formula & method & Curie temperature [K] \\
\hline
SrRuO3 (Pnma, polycrystal, orthorhombic perovskite) & experiment & 165 \\
Dy (spiral to ferromagnetic transition) & experiment & 87 \\